Reported measurements

compound & method & volume thermal expansion coefficient [10⁻⁶/K] \\
\hline
KMg3AlSi3O10(OH)2 (phlogopite) & experiment & 26.063 \\
NaCl (halite, 293 K) & experiment & 120 \\
Mg2SiO4 (Pnma, forsterite) & experiment & 30.6 \\
Pb5Ge3O11 (trigonal, 298 K) & experiment & 23.3 \\
NaCl (298 K) & experiment & 118.5 \\
Fe3O4 (Fd-3m, powder, spinel, 298 to 1100 K) & experiment & 39 \\
GaPO4 (F-43m, powder, high-cristobalite, above the low-high cristobalite transition) & experiment & 21.4 \\
Cu (100 K) & experiment & 31.5 \\
NaCl (Fm-3m, NaCl structure) & experiment & 116.9 \\
Na (87 to 290 K) & experiment & 186 \\
Ni (fcc) & experiment & 38.1 \\
SnI4 (Pa-3, 194 to 273 K) & experiment & 300 \\
Ca3Al2Si3O12 (Ia-3d, garnet, natural sample, 298 to 948 K) & experiment & 26.9 \\
Ce (Fm-3m, γ, fcc, 297 K) & experiment & 18.9 \\
Ag (240 K) & experiment & 55.3 \\
K2SO4 (mean over range, 195 to 294 K) & experiment & 130 \\